Measurements on Bi0.5Sb1.5Te3 (polycrystal, hot pressed) yield a Young's modulus of 42 GPa.

By experiment, one obtains for Si (along [100], 423 K) a Young's modulus of 128.4 GPa.

By experiment, one obtains for As2S3 (amorphous, glass) a Young's modulus of 15.8 GPa.

Measurements on As2O3 (amorphous) yield a Young's modulus of 11.9 GPa.